Values from experiment

[lab-measured] Fe3Al2(SiO4)3 (Ia-3d, almandine, 100 K): unit cell = a = 11.512 Å